LiYbF4 (I41/a, scheelite) | experimental | unit cell a = 5.133 Å, c = 10.588 Å
Ca3N2 (Ia-3, α, D5_3 (bixbyite type)) | experimental | unit cell a = 11.4 Å
Ni10P3Sn5 (T3, Ni10P3Sn5 type, triclinic) | experimental | unit cell a = 6.477 Å
Mn0.748Ga0.252 (fcc, quenched from 850 °C, 298 K) | experimental | unit cell a = 3.78 Å